Experimental results

Task: give the experimental result for Si ((100) face, face is wafer orientation).
Answer: Poisson's ratio 0.279

Q: What Poisson's ratio has been measured for CrSi2?
A: 0.18.

Q: What Poisson's ratio has been measured for NbC0.97 (polycrystal, hot-pressed, adjusted to zero porosity, 298 K)?
A: 0.21.

Task: give the experimental result for MgO (transverse strain along cube axis; derived from single-crystal elastic constants, along [100]).
Answer: Poisson's ratio 0.24

Task: give the experimental result for Zr (P63/mmc, polycrystal, hcp, commercially pure grade 702, may contain Hf, 298 K).
Answer: Poisson's ratio 0.35

Q: What Poisson's ratio has been measured for Si3N4 (ceramic, hot-pressed, average of commercial grades)?
A: 0.28.

Q: What Poisson's ratio has been measured for Al2O3 (ceramic, typical matrix material value)?
A: 0.25.

Q: What Poisson's ratio has been measured for SiC (ceramic, hot pressed, typical value)?
A: 0.17.

Task: give the experimental result for Al2O3 (ceramic, 99.5% pure, pressureless sintered, 3.90 g/cm3).
Answer: Poisson's ratio 0.22

Task: give the experimental result for Fe (listed jointly for iron and steel).
Answer: Poisson's ratio 0.3

Q: What Poisson's ratio has been measured for Al (bulk)?
A: 0.34.

Task: give the experimental result for Be (P63/mmc, α, hcp, in the basal plane).
Answer: Poisson's ratio 0.035

Q: What Poisson's ratio has been measured for Si3N4 (amorphous, film, typical process film, 298 K)?
A: 0.26.

Task: give the experimental result for Bi12GeO20.
Answer: Poisson's ratio 0.28

Task: give the experimental result for Pd64Ni16P20 (amorphous, 298 K).
Answer: Poisson's ratio 0.41

Q: What Poisson's ratio has been measured for Bi6Cu2Se3.8Cl0.2O6 (polycrystal)?
A: 0.29.

Task: give the experimental result for Mo (fiber).
Answer: Poisson's ratio 0.293

Q: What Poisson's ratio has been measured for Be2C (cubic)?
A: 0.1.

Task: give the experimental result for NaBr (polycrystal, cubic, polycrystal average from single-crystal data, 293 K).
Answer: Poisson's ratio 0.26

Task: give the experimental result for B4C (R-3m, B4C type).
Answer: Poisson's ratio 0.207

Q: What Poisson's ratio has been measured for NaCl (isotropic, derived from measured elastic moduli, 450 K)?
A: 0.262.

Q: What Poisson's ratio has been measured for CaF2 (fluorite)?
A: 0.29.

Task: give the experimental result for RbMnF3 (Pm-3m, perovskite (cubic), Hill average from single-crystal constants, 295 K).
Answer: Poisson's ratio 0.283

Q: What Poisson's ratio has been measured for WC (298 K)?
A: 0.24.

Q: What Poisson's ratio has been measured for Mo (bcc, transverse strain along cube axis; derived from single-crystal elastic constants, along [100])?
A: 0.26.

Task: give the experimental result for Ti (P63/mmc, α, hexagonal close-packed, 298 K).
Answer: Poisson's ratio 0.338

Task: give the experimental result for YBa2Cu3O6.91.
Answer: Poisson's ratio 0.25

Q: What Poisson's ratio has been measured for Ti (120 K)?
A: 0.306.

Q: What Poisson's ratio has been measured for Al5.1Li3Cu (icosahedral quasicrystal, 298 K)?
A: 0.24.

Q: What Poisson's ratio has been measured for SrSO4 (celestite, isotropic polycrystal average)?
A: 0.38.

Q: What Poisson's ratio has been measured for TiB2 (polycrystal, purity > 98%, 773 K)?
A: 0.11.

Q: What Poisson's ratio has been measured for MnF2 (P42/mnm, rutile, Hill average of single-crystal constants, 293 K)?
A: 0.349.